Reported measurements

Task: give the experimental result for Si (optical phonon, from dip in photoconductivity of irradiated Si:Ga, 5 K).
Answer: zone-centre TO phonon 519 cm⁻¹